Pb (enthalpy of atomization at 298 K, 298 K) was studied experimentally, and its cohesive energy equals 46.62 kcal/mol.
As measured, Li (enthalpy of atomization at 298 K, 298 K) is found to have a cohesive energy of 38.6 kcal/mol.
As measured, W (sublimation enthalpy at 25 C, 298 K) is found to have a cohesive energy of 203 kcal/mol.
In (I4/mmm, A6, heat of sublimation at 298 K, 298 K) was studied experimentally, and its cohesive energy equals 58 kcal/mol.
Na (heat of vaporization at room temperature, 298 K) was studied experimentally, and its cohesive energy equals 26 kcal/mol.
Cd (enthalpy of formation of gaseous atoms at 298 K, 298 K) was studied experimentally, and its cohesive energy equals 26.7 kcal/mol.
SiO2 (quartz, 298 K) was studied experimentally, and its cohesive energy equals 446 kcal/mol.
As measured, Sn (enthalpy of atomisation) is found to have a cohesive energy of 71 kcal/mol.